CuAu (disordered) by measurement -> Knoop hardness 2 GPa
Si3N4 (ceramic, pressureless sintered, some pores) by measurement -> Knoop hardness 16 GPa
TiC (1 kgf load, 293 K) by measurement -> Knoop hardness 28 GPa
MnO (Fm-3m, NaCl structure, maximum over indenter orientations and crystal faces) by measurement -> Knoop hardness 2.9 GPa